Experimental results

By experiment, one obtains for CdBr2 a melting point of 568 °C. By experiment, one obtains for Ir a melting point of 2446 °C.